Reported measurements

| composition | activation energy of diffusion [kJ/mol], lab-measured |
|---|---|
| Fe0.882V0.118 (polycrystal, 10.9 wt% V, for V, 1255 to 1511 K) | 234 |
| Al (dilute, for Fe) | 183 |
| Mo (chemical diffusion, for N, 1773 to 2273 K) | 115.6 |
| CaCO3 (R-3c, calcite, in CO2, low-temperature regime, for C, 523 to 823 K) | 71.1 |
| Sn (for Au, along [001], 400 to 510 K) | 46 |
| W (for Co, 1365 to 1533 K) | 418 |
| Ni (for Ni, 1223 to 1293 K) | 279.7 |
| V0.98Zr0.02 (polycrystal, for V, 1578 to 1888 K) | 373 |
| Ni (for B) | 226 |
| Ag2Se (α, for Ag, 421 to 673 K) | 12.3 |
| La (for La, 930 to 1120 K) | 189 |
| Ti (α, chemical diffusion, for H, 773 to 1097 K) | 52 |
| Ge (for He, 900 to 1200 K) | 68 |
| Ni (for H, 297 to 1393 K) | 40.2 |
| In0.2Pb0.8 (polycrystal, for Ag, 403 to 523 K) | 45 |
| Pt (polycrystal, for Fe, 1273 to 1673 K) | 243.4 |
| Nb0.05Zr0.95 (chemical interdiffusion, for Nb, 1173 to 1873 K) | 217.7 |
| Cr0.112Fe0.115Ni0.773 (polycrystal, for Fe, 1286 to 1536 K) | 281.3 |
| Th (α, for Th, 1400 to 1700 K) | 350 |
| UO2 (for Y, 1423 to 1723 K) | 194.3 |
| Ti (P63/mmc, α, approximate, for Ni) | 110 |
| CaAl2Si2O8 (anorthite, dry, 1 bar, for O, 1073 to 1573 K) | 234 |
| Mg (approximate value, for Mg) | 135 |
| SiO2 (amorphous, vitreous silica, molecular diffusion, D = D0 T exp(-Q/RT), for O2) | 105 |